formula	Néel temperature (experimental) [K]
EuPb3 (Pm-3m, AuCu3 type)	22
ScMn6Ge6	516
GdAl2Si2	22
(CuCl)LaTa2O7	7
Ho(Rh0.3Ir0.7)4B4 (powder)	2.7
TbCrO3 (N3, lowest transition)	3.05
(NH3)K3C60 (approximate)	37
Sm (cubic sites)	14
Mn3SnC (polycrystal, cubic antiperovskite, first-order; ordered state also has small ferromagnetic component)	280
Mn3O(SeO3)3 (upper transition, approximate; second AFM transition near 4.5 K)	45
GdNiGe2 (Cmcm, CeNiSi2 type)	24.5
ZnFe2O4 (Fd-3m, normal spinel, annealed)	9.5